Laboratory data

GaAs (second donor level of double donor, in p-type Zn-doped GaAs, for As antisite) | experimental | defect level below the conduction band 1 eV
Si (electron trap E1, n-type Czochralski, for carbon-oxygen-hydrogen complex) | experimental | defect level below the conduction band 0.12 eV
Si (acceptor, substitutional, for Au) | experimental | defect level below the conduction band 0.54 eV
RbI (thermal ionization energy of F' centre, from thermal lifetime, for F' centre (anion vacancy with two electrons)) | experimental | defect level below the conduction band 0.24 eV
Si (donor, for Mg) | experimental | defect level below the conduction band 0.11 eV
SiC (P63mc, 6H, donor, V4+/V5+, p-type sample, approximate, for V) | experimental | defect level below the conduction band 1.4 eV
Al0.5Ga0.5As (film, dominant deep level, O-doped MBE layer, for O) | experimental | defect level below the conduction band 0.64 eV
GaAs (double donor, D+/D0 transition, plastically deformed crystal, for As antisite (As on Ga site)) | experimental | defect level below the conduction band 0.77 eV
NaCl (optical photoionisation threshold of F' centre, leaving F centre plus free electron, for F' centre (halogen vacancy with two electrons)) | experimental | defect level below the conduction band 1.2 eV
Ge (acceptor, substitutional, upper level, for Pt) | experimental | defect level below the conduction band 0.2 eV
GaN (average of reported trap levels, for N interstitial) | experimental | defect level below the conduction band 1 eV
Si (VO centre, 3 MeV proton irradiated, for vacancy-oxygen pair) | experimental | defect level below the conduction band 0.14 eV
Si (labelled D (electron trap), implanted impurity, for Ni) | experimental | defect level below the conduction band 0.28 eV
ThO2 (Ce4+/Ce3+ on Th site, acceptor, thermal ionisation energy, 5 mol% Ce, for Ce) | experimental | defect level below the conduction band 3.5 eV
Si (donor, 0/+, for interstitial boron) | experimental | defect level below the conduction band 0.13 eV
GaAs (film, thermal activation energy, one of three states of the center, for N-related metastable center) | experimental | defect level below the conduction band 0.41 eV